Measured properties

In the laboratory, RbAl(SO4)2(H2O)12 (hydrate) shows a melting point of 99 °C.